Laboratory data

formula, source, unit cell
"NH4H2PO4 (I-42d, paraelectric, KH2PO4 type, 298 K)", measured, a = 7.479 Å
"RbCuCl3 (powder, β, Pcan setting, 295 K)", measured, "a = 11.929 Å, b = 6.971 Å, c = 6.164 Å"
SrCl2(H2O)6 (P321), measured, "a = 7.96 Å, c = 4.124 Å"
"Li2CsC60 (Fm-3m, fcc, cryolite structure)", measured, a = 13.998 Å